Values from experiment

[experimental] NH4H2PO4 (at 589 nm, tetragonal, along c, 298 K): refractive index = 1.479
[experimental] B2O3 (amorphous, at 589 nm, densified glass): refractive index = 1.468
[experimental] LiNbO3 (at 454.5 nm, lithium-rich, along c, 293 K): refractive index = 2.2608
[experimental] MgB4O5(OH)4(H2O)7 (P-1, at 589 nm, hungchaoite, middle principal value): refractive index = 1.485
[experimental] Ca3Cr2(SiO4)3 (Ia-3d, at 589 nm, uvarovite): refractive index = 1.865
[experimental] FeCr2O4 (at 671 nm, chromite): refractive index = 2.1
[experimental] NH4ZnF3 (at 589 nm, middle principal value): refractive index = 1.47
[experimental] AlPO4 (at 1000 nm, rhombohedral, in the basal plane): refractive index = 1.5161
[experimental] Al0.55Ga0.45As: refractive index = 3.3
[experimental] MgAl10O16 (Fd-3m, at 589 nm, spinel, synthetic): refractive index = 1.729
[experimental] ZnS (at 589 nm, wurtzite, least principal value): refractive index = 2.356
[experimental] MgSeO4(H2O)6 (C2/c, at 589 nm, middle principal value): refractive index = 1.4892
[experimental] Zn3AgInS5 (at 1064 nm, hexagonal, along c): refractive index = 2.34
[experimental] Ba2NaNb5O15 (at 1064.2 nm, point group mm2, least principal value): refractive index = 2.17
[experimental] KCo(NH3)2(NO2)4 (at 589 nm, middle principal value): refractive index = 1.713
[experimental] (NH4)2SO4 (Pnma, at 589 nm, mascagnite, least principal value): refractive index = 1.521
[experimental] NaCl (Fm-3m, at 884 nm, rock salt): refractive index = 1.534
[experimental] Na2HAsO4(H2O)12 (at 535 nm, monoclinic, least principal value): refractive index = 1.4482
[experimental] NaCaB5O6(OH)6(H2O)5 (at 589.3 nm, ulexite, least principal value): refractive index = 1.493
[experimental] ZnS (at 500 nm): refractive index = 2.4
[experimental] CaNi(CN)4(H2O)5 (at 546 nm, orthorhombic, middle principal value): refractive index = 1.623
[experimental] PbNb4O11 (at 532.1 nm, along c, 298 K): refractive index = 2.4396
[experimental] Ca2Fe3O2(AsO4)3(H2O)2 (at 589 nm, kolfanite): refractive index = 1.923
[experimental] Ce2(MoO4)3 (at 533 nm, tetragonal, along c): refractive index = 2.0375